## Al0.2Zr0.9Mg0.9W3O12 (powder, orthorhombic, mean linear, from cell volume, after release of crystal water, 403 to 923 K)
Measured results
linear thermal expansion coefficient: -0.058 10⁻⁶/K

## SiC (ceramic, pressureless sintered, 2% porosity)
Measured results
linear thermal expansion coefficient: 4 10⁻⁶/K

## Si (approximate mean value, 298 to 1073 K)
Measured results
linear thermal expansion coefficient: 4 10⁻⁶/K

## Zr (P63/mmc, α (hcp), bulk average, 298 K)
Measured results
linear thermal expansion coefficient: 5.9 10⁻⁶/K

## SiC (ceramic, β, cubic, 293 to 1273 K)
Measured results
linear thermal expansion coefficient: 4.3 10⁻⁶/K

## Ti (P63/mmc, hcp)
Measured results
linear thermal expansion coefficient: 9 10⁻⁶/K

## Rh (673 K)
Measured results
linear thermal expansion coefficient: 9.6 10⁻⁶/K

## La0.3Sr0.7CoO3 (oxygen-deficient)
Measured results
linear thermal expansion coefficient: 29 10⁻⁶/K